Laboratory data

When Nb3Au (Pm-3n, A15, arc-melted) is measured, the superconducting temperature is 12 K.

Researchers measured CMo0.83Ti0.17 and found that its superconducting temperature is 10 K.

When PbMo6S8 (Chevrel phase, approximate) is measured, the superconducting temperature is 15 K.

Researchers measured PdTe2 (approximate value) and found that its superconducting temperature is 1.5 K.

When Nd1.85Ce0.15Cu0.99Zn0.01O4 (ceramic, T', oxygen content 4-y) is measured, the superconducting temperature is 12 K.

When Er0.8Tb0.2Ni2B2C is measured, the superconducting temperature is 3.6 K.

When YBa2Cu3O7 (Y-123, onset, 1 mT, top-seeded infiltration-grown single grain with Y-211 inclusions) is measured, the superconducting temperature is 92 K.

When HfN0.989 (Fm-3m, B1) is measured, the superconducting temperature is 6.6 K.